Researchers measured Zn5(CO3)2(OH)6 (C2/m, at 589 nm, hydrozincite, middle principal value) and found that its refractive index is 1.736.
When SiO2 (amorphous, at 578 nm, fused silica, 1101 K) is measured, the refractive index is 1.4687.
When LiF (at 10000 nm, 298 K) is measured, the refractive index is 1.1.
When Na4Ti2Si8O22(H2O)5 (at 589 nm, penkvilksite) is measured, the refractive index is 1.64.
When MnS (at 589 nm, cation coordination 6, mean if anisotropic) is measured, the refractive index is 2.7.
When YOF (at 589 nm, tetragonal, middle principal value) is measured, the refractive index is 1.728.
Researchers measured Na6(SO4)2FCl (at 589 nm, sulphohalite) and found that its refractive index is 1.454.
Researchers measured Cu3Cd2(OH)6(SO4)2(H2O)4 (at 589 nm, least principal value) and found that its refractive index is 1.74.
Researchers measured AgCl (at 20000 nm, 293 K) and found that its refractive index is 1.9069.
When ZrSiO4 (at 589 nm, beccarite (zircon variety), biaxial variety of zircon, greatest principal value) is measured, the refractive index is 1.982.
When RbClO4 (at 589 nm, orthorhombic, least principal value) is measured, the refractive index is 1.4691.
Researchers measured CaSiO3 (at 589 nm, wollastonite, least principal value) and found that its refractive index is 1.628.
When LiNbO3 (film, at 632.8 nm, film on sapphire grown at 675 C, RBS thickness, in the basal plane) is measured, the refractive index is 2.31.
When CeO2 (film, at 550 nm) is measured, the refractive index is 2.35.
Researchers measured Si3N4 (amorphous, film, at 1550 nm) and found that its refractive index is 1.973.
Researchers measured Tm2O3 and found that its refractive index is 1.95.
Researchers measured NH4Br (solid, long-wavelength limit, n infinity) and found that its refractive index is 1.672.
When Al (film, at 380 nm) is measured, the refractive index is 0.37.
When SiO2 (amorphous, at 336564 nm, vitreous silica, far infrared, 29.712 cm-1) is measured, the refractive index is 1.93.
Researchers measured ZnSO4(H2O)6 (at 589 nm, bianchite, least principal value) and found that its refractive index is 1.462.
When Se (amorphous, at 589.3 nm, glassy) is measured, the refractive index is 2.93.
When TlBr0.457I0.543 (at 690.7 nm, 288 K) is measured, the refractive index is 2.5372.
Researchers measured BeAl2O4 (at 589 nm, chrysoberyl, colorless natural crystal, middle principal value) and found that its refractive index is 1.745.
When CdS (at 1400 nm, hexagonal, in the basal plane) is measured, the refractive index is 2.311.
Researchers measured KH2PO4 (at 550 nm, along c) and found that its refractive index is 1.467.
Researchers measured Al2SiO5 (at 589 nm, kyanite, greatest principal value) and found that its refractive index is 1.728.
Researchers measured RbTiOAsO4 (Pna21, at 1064 nm, orthorhombic, least principal value) and found that its refractive index is 1.804.
When CdGeP2 (at 10600 nm, tetragonal, along c) is measured, the refractive index is 3.1563.
When AlO(OH) (at 589 nm, I, least principal value) is measured, the refractive index is 1.702.
When Mn7(AsO4)2(OH)8 (P21/c, at 656 nm, allactite, middle principal value) is measured, the refractive index is 1.7732.
When LiNbO3 (film, at 800 nm, epitaxial, in the basal plane) is measured, the refractive index is 2.28.
When InP (at 193.7 nm) is measured, the refractive index is 1.496.